Experiments find that YbB12 (incongruent) has a melting point of 2473 K.

Experiment gives RbF (Fm-3m, rocksalt) a melting point of 1048 K.

Experiment gives ZnSe (approximate) a melting point of 1800 K.

Experiment gives Na2WO4 a melting point of 967 K.

Experiment gives HoB12 (incongruent) a melting point of 2723 K.

Experiments find that K2Cr2O7 has a melting point of 667.6 K.

Experiment gives K2CrO4 a melting point of 1253 K.

Experiment gives S (γ) a melting point of 380 K.

Experiments find that Os has a melting point of 3310 K.

Experiments find that HfCl4 has a melting point of 705 K.

Experiment gives AgInTe2 (I-42d, chalcopyrite) a melting point of 960 K.

Experiment gives Al a melting point of 931.8 K.

Experiments find that BaCl2 has a melting point of 1232 K.

Experiment gives K2O (crI) a melting point of 1013 K.

Experiments find that As2Te3 (monoclinic) has a melting point of 658 K.

Experiment gives Li2SO4 (cubic f.c.) a melting point of 1132 K.

Experiment gives Cu2CdSiSe4 a melting point of 1194 K.

Experiments find that BaAl2Si2O8 (hexagonal) has a melting point of 1990 K.

Experiments find that Gd has a melting point of 1570 K.

Experiments find that BeO (powder, commercial flame-spray powder) has a melting point of 2839 K.

Experiments find that Ti3B4 has a melting point of 2477 K.

Experiment gives GaCl3 a melting point of 350.9 K.

Experiments find that Ta0.901W0.099 has a melting point of 3320 K.

Experiments find that Ni2P2O7 (congruent) has a melting point of 1668 K.

Experiment gives LiIO3 a melting point of 692 K.

Experiments find that InCl (I) has a melting point of 498 K.

Experiments find that Nd has a melting point of 1296 K.

Experiment gives NaCN (cubic NaCN I) a melting point of 835 K.

Experiment gives ZrOs2 (P63/mmc, C14 Laves) a melting point of 2933 K.

Experiments find that WC (P-6m2, hexagonal WC type) has a melting point of 3130 K.

Experiments find that CrO2Cl2 has a melting point of 176.65 K.

Experiments find that Li4SiO4 (orthorhombic, incongruent) has a melting point of 1525 K.